Values from experiment

## ZnO (P63mc, wurtzite, A valence band to conduction band, low temperature)
Measured results
band gap: 3.44 eV

## BiOCl (indirect)
Measured results
band gap: 3.2 eV

## HgS (α (cinnabar), direct, 300 K)
Measured results
band gap: 2.1 eV

## CdS (F-43m, β, zincblende)
Measured results
band gap: 2.5 eV

## SnO2 (P42/mnm, rutile, direct-forbidden)
Measured results
band gap: 3.6 eV

## ZnO (film, conductive film)
Measured results
band gap: 3.35 eV

## CuGaSe0.75Te1.25 (I-42d, chalcopyrite)
Measured results
band gap: 1.44 eV

## InSb (300 K)
Measured results
band gap: 0.18 eV

## KY(WO4)2 (C2/c)
Measured results
band gap: 4.3 eV

## TiO2 (I41/amd, anatase)
Measured results
band gap: 3.4 eV

## Hg0.1Cd0.9Te (film, electrodeposited)
Measured results
band gap: 1.3 eV

## C (Fd-3m, diamond, indirect, 300 K)
Measured results
band gap: 5.49 eV